For RbC8, the band gap is zero. What is the band gap of CF0.5? It is about 2.2 eV.